Experiment gives N2H4(H2SO4) (298 K) a formation enthalpy of -232 kcal/mol. Experiments find that DyCl3 (298 K) has a formation enthalpy of -239 kcal/mol. Experiment gives ZrSiO4 (tetragonal, 298 K) a formation enthalpy of -486 kcal/mol. Experiments find that Sm2(SO4)3(H2O)8 (298 K) has a formation enthalpy of -1510 kcal/mol. Experiments find that ZnAl2O4 (gahnite, 298 K) has a formation enthalpy of -494 kcal/mol. Experiments find that Sr(OH)2 has a formation enthalpy of -227 kcal/mol. Experiments find that Nb2O5 (298 K) has a formation enthalpy of -455 kcal/mol. Experiment gives NH4F (wurtzite type) a formation enthalpy of -112 kcal/mol.